Laboratory data

compound	thermal conductivity (lab-measured) [W/(m K)]
BN (polycrystal, hexagonal, pyrolytic (CVD), textured, along c, 473 K)	1.66
Bi2Te2.55Se0.45 (n-type, doped with 0.12 wt% AgI, total)	1.17
H2O (P63/mmc, ice Ih, 268 K)	2.3
GeTe (rhombohedral, 300 K)	7
ZrB2 (ceramic, hot pressed, corrected to full density, grain size 13 um, 1158 K)	84
Al2O3 (sapphire, 60° orientation, 673 K)	13
TiN (373 K)	29.3
Hg (solid, 229 K)	27.8
Gd3Sc2Ga3O12 (Ia-3d, garnet, lightly Cr,Nd-doped, 300 K)	6
UO2 (473 to 1273 K)	3.6
Cd (polycrystal, redistilled, cast, 291 K)	90.9
Ba7.79Ga14.81Si31.40 (clathrate, lattice part, electronic part subtracted by Wiedemann-Franz, 298 K)	1.1